composition, source, standard entropy [J/(mol K)]
"TiO (α, 298.15 K)", experimental, 34.8
Cr2(SO4)3 (298 K), experimental, 269.9
"CuFeO2 (hexagonal, 298 K)", experimental, 88.9
HgI2 (298 K), experimental, 170.7